In the laboratory, (NH4)2Ce(NO3)6 (at 589 nm, greatest principal value) shows a refractive index of 1.705.
In the laboratory, Fe (at 1000 nm) shows a refractive index of 3.2.